Laboratory data

| composition | unit cell, measured |
|---|---|
| Sr2.63La0.37Ge0.63Sb2.37Se8 (orthorhombic) | a = 12.537 Å, b = 4.348 Å, c = 28.812 Å |
| Cu2ZnSn3S8 (tetragonal) | a = 5.435 Å, c = 10.825 Å |
| Ce (Fm-3m, fcc) | a = 5.12 Å |
| K2BaFe(NO2)6 (J2_1 or related) | a = 10.45 Å |
| Ce6Ni6P17 (I-43m) | a = 10.114 Å |
| CsGeCl3 (hexagonal, 298 K) | a = 7.674 Å, c = 9.489 Å |
| OsP2 (loellingite, 298 K) | b = 5.901 Å |
| Fe2TeO6(H2O)3 (cuzticite) | a = 5.045 Å, c = 14.63 Å |
| Ce(OH)2Cl (1s monoclinic) | a = 6.278 Å, b = 3.945 Å, c = 6.867 Å |
| Ni10P3Sn5 (Ni10P3Sn5 type, triclinic) | c = 10.109 Å |
| Zr(Al0.75Fe0.25)2 (P63/mmc, C14) | a = 5.232 Å, c = 8.516 Å |
| TmOBr (P4/nmm, PbFCl type) | a = 3.806 Å, c = 8.288 Å |
| PrBi4FeTi3O15 (orthorhombic) | a = 5.443 Å, b = 5.45 Å, c = 41.3 Å |
| MnZn9 (δ1, hexagonal) | a = 12.8 Å, c = 57.6 Å |
| Si (Fd-3m, diamond structure, normal conditions) | a = 5.431 Å |
| AcOBr (P4/nmm, PbFCl type) | a = 4.27 Å, c = 7.4 Å |